Reported measurements

As measured, Dy2(SO4)3(H2O)8 (to O(3), one of eight Dy-O, for Dy-O) is found to have a bond length of 2.436 Å. As measured, Zr (for Zr-Zr) is found to have a bond length of 3.2 Å. As measured, As2O3 (monoclinic (claudetite), for As-O) is found to have a bond length of 1.8 Å. As measured, CaCO3 (Pnma, aragonite, Ca coordinated by nine O, for Ca-O) is found to have a bond length of 2.5 Å.